## Ba0.7Sr0.3Ti0.95Nb0.05O3 (film, 300 nm film, MOD, Au and Pt electrodes)
Lab-measured results
static permittivity: 250

## Bi12TiO20
Lab-measured results
static permittivity: 47

## As2S3 (amorphous, 10^3 to 10^6 Hz)
Lab-measured results
static permittivity: 8.1

## CdSe (300 K)
Lab-measured results
static permittivity: 10

## ZnS (mechanically free (constant stress), along a)
Lab-measured results
static permittivity: 8.37

## Ba3MgTa2O9 (ceramic, microwave frequency, sol-gel, sintered 1400 C)
Lab-measured results
static permittivity: 24

## K0.5Na0.5NbO3 (ceramic, at 1 kHz, 99.4% dense)
Lab-measured results
static permittivity: 419

## ZnS (α, hexagonal, at 1 MHz)
Lab-measured results
static permittivity: 9.6

## Ca0.7La0.3Mg0.15Ti0.85O3 (ceramic, at 5.8 GHz)
Lab-measured results
static permittivity: 51.2

## Pb(Ti0.48Zr0.52)O3 (ceramic, along poling axis, clamped (constant strain), along c)
Lab-measured results
static permittivity: 399

## CaSO4(H2O)2 (gypsum, mineral, radio to microwave frequency)
Lab-measured results
static permittivity: 7.9

## NH4Cl (solid, at 2 MHz, 298 K)
Lab-measured results
static permittivity: 6.96

## NaVO3 (along c)
Lab-measured results
static permittivity: 17

## Zn(NH4)2(SO4)2(H2O)6 (first principal value, monoclinic crystal)
Lab-measured results
static permittivity: 7.56

## BaTiO3 (tetragonal perovskite, multidomain crystal, free (unclamped), along c, 298 K)
Lab-measured results
static permittivity: 168

## Ba2PrTaO6 (ceramic, microwave frequency)
Lab-measured results
static permittivity: 38.5

## Ga2O3 (C2/m, β, semi-insulating, 20 kHz to 1 MHz, along perpendicular to (001), 298 K)
Lab-measured results
static permittivity: 12.4

## BaF2 (at 500 Hz to 100 GHz, 292 K)
Lab-measured results
static permittivity: 7.32

## InP (300 K)
Lab-measured results
static permittivity: 12.5

## NaBa2Nb5O15 (along c, 298 K)
Lab-measured results
static permittivity: 43

## TiO2 (P42/mnm, rutile, at 10^4-10^6 Hz, along c)
Lab-measured results
static permittivity: 170

## SiO2 (amorphous, fused silica, at 220 GHz)
Lab-measured results
static permittivity: 4

## CaF2 (fluorite, radio frequency)
Lab-measured results
static permittivity: 6.79

## ZnO (along c)
Lab-measured results
static permittivity: 8.84

## Al2SiO4F2 (topaz, at 75 cm wavelength, along b)
Lab-measured results
static permittivity: 6.7

## AgCl
Lab-measured results
static permittivity: 11.1

## Ga2O3
Lab-measured results
static permittivity: 9.93

## BaTiO3 (film, at 1 GHz, 300 nm epitaxial film on MgO, end of composition spread, 298 K)
Lab-measured results
static permittivity: 450

## LaAlO3 (substrate at microwave frequency)
Lab-measured results
static permittivity: 23.2

## S (natural mineral, impurities and moisture may affect value)
Lab-measured results
static permittivity: 4.1

## Al2O3 (sapphire, at 1 MHz, along a, 298 K)
Lab-measured results
static permittivity: 9.35

## Ba3MnTa2O9 (ceramic, perovskite, at 11.4 GHz, annealed in N2)
Lab-measured results
static permittivity: 22